- GaAs (F-43m, zincblende, 300 K): piezoelectric coefficient d14 (lab-measured) 2.6 pC/N
- Li2SO4(H2O): piezoelectric coefficient d14 (lab-measured) 0.76 pC/N